formula	exciton binding energy (measured) [eV]
NaBr (n=1, spin-orbit split-off (j=2) series, hydrogenic fit, 85 K)	0.54
CuGaS2 (I-42d, chalcopyrite, A exciton Rydberg from n = 2 and n = 3 lines, 10 K)	0.032